Task: give the experimental result for YMnO3 (P63cm, hexagonal, structural transition P63cm to paraelectric P63/mmc).
Answer: ferroelectric Curie temperature 1300 K

Q: What ferroelectric Curie temperature has been measured for KH2PO4 (powder)?
A: 121.65 K.